Measured properties

Ge (Fd-3m, diamond, 300 K) was studied experimentally, and its electron affinity equals 4.13 eV. As measured, GaN (hexagonal) is found to have an electron affinity of 4.11 eV. InSb (cubic) was studied experimentally, and its electron affinity equals 4.59 eV. As measured, ZnO (P63mc, wurtzite) is found to have an electron affinity of 4.35 eV.